Experimental results

Fe6O4(OH)8CO3(H2O)3 (fully oxidised ferric carbonate green rust, Fe(III), distribution maximum, for Fe, 298 K) by measurement -> quadrupole splitting 0.98 mm/s
FeS2 (Pa-3, pyrite, for Fe, 298 K) by measurement -> quadrupole splitting 0.59 mm/s
FeTiO3 (powder, ilmenite, Fe2+; natural, about 8% Fe2O3 in solid solution; NaOH-treated residue, for Fe, 298 K) by measurement -> quadrupole splitting 0.75 mm/s
Mg0.676Fe0.521Al1.773Ti0.018O4 (Fd-3m, spinel, Fe3+, smaller-area doublet, for Fe, 80 K) by measurement -> quadrupole splitting 0.52 mm/s
Fe2TiO5 (pseudobrookite, for Fe, 298 K) by measurement -> quadrupole splitting 0.75 mm/s
FeAsS (arsenopyrite, for Fe, 298 K) by measurement -> quadrupole splitting 1.16 mm/s
GeFe2O4 (Fd-3m, spinel, Fe2+ at B-sites, for Fe, 298 K) by measurement -> quadrupole splitting 2.9 mm/s
Li1.45FePS3 (Fe(B) site, reduced iron, for Fe, 298 K) by measurement -> quadrupole splitting 0.48 mm/s
Ca3Fe2(SiO4)3 (andradite, octahedral site, for Fe, 298 K) by measurement -> quadrupole splitting 0.55 mm/s
Fe0.958C0.042 (martensite, Fe next-nearest neighbour to octahedral C, for Fe, 298 K) by measurement -> quadrupole splitting 0.02 mm/s
FeCl2(H2O)4 (for Fe, 298 K) by measurement -> quadrupole splitting 2.984 mm/s
Fe6(OH)12SO4(H2O)8 (sulfate green rust, Fe3+ site, for Fe, 293 K) by measurement -> quadrupole splitting 0.5 mm/s
ZnFe2O4 (component of multiphase laser-deposited sample, for Fe, 298 K) by measurement -> quadrupole splitting 0.44 mm/s
ZnS (P63mc, wurtzite, 1-5% Fe impurity, doublet, for Fe, 4.2 K) by measurement -> quadrupole splitting 3.19 mm/s
Fe3B7O13Br (powder, boracite, site B, for Fe, 4.2 K) by measurement -> quadrupole splitting 3.105 mm/s
SrFe6Cr6O19 (2b site, paramagnetic, for Fe, 489 K) by measurement -> quadrupole splitting 2.15 mm/s
GeFe2O4 (normal spinel, Fe2+ on octahedral B site, for Fe, 298 K) by measurement -> quadrupole splitting 2.9 mm/s
Y2Fe14B (4e site, for Fe, 298 K) by measurement -> quadrupole splitting 0.14 mm/s
Cu3SnS4 (for Sn) by measurement -> quadrupole splitting 0.64 mm/s
Fe5C2 (χ, site with intermediate field, for Fe, 298 K) by measurement -> quadrupole splitting 0.1 mm/s
Eu0.4Gd0.6FeO3 (for Eu, 298 K) by measurement -> quadrupole splitting 5.83 mm/s
K3Fe(CN)6 (for Fe, 298 K) by measurement -> quadrupole splitting 0.26 mm/s
Fe0.95O (wüstite, octahedral Fe2+, 48% component, model-dependent fit, for Fe, 298 K) by measurement -> quadrupole splitting 0.42 mm/s
GdFe3 (R-3m, PuNi3 type, h3 site, for Fe, 4.2 K) by measurement -> quadrupole splitting 0.27 mm/s
Mg0.6Zn0.4Fe2O4 (Fd-3m, spinel, tetrahedral A site, magnetic sextet, for Fe, 78 K) by measurement -> quadrupole splitting 0.11 mm/s
Cu0.5Co0.5Fe1.99La0.01O4 (Fd-3m, powder, spinel, B site, magnetic sextet, for Fe, 298 K) by measurement -> quadrupole splitting 0.0299 mm/s
CoTiO3 (Fe probe in CoTiO3, for Fe, 4.2 K) by measurement -> quadrupole splitting 0.71 mm/s
YBa2Cu2.95Fe0.05O7 (component D-3 (Cu2 site); slow-cooled in air from 1193 K, oxygen content 7-x, for Fe, 298 K) by measurement -> quadrupole splitting 0.52 mm/s
NdFe12B6 (18g site, magnetically ordered state, multiphase sample, for Fe, 20 K) by measurement -> quadrupole splitting 0.51 mm/s
ZnFe2O4 (Fd-3m, normal spinel, bulk, for Fe) by measurement -> quadrupole splitting 0.35 mm/s
OsF6 (189Os 69.6 keV transition, given as e2qQ/4 of the 3/2 ground state, for Os) by measurement -> quadrupole splitting 1.37 mm/s
SnO2 (amorphous, for Sn, 300 K) by measurement -> quadrupole splitting 0.7 mm/s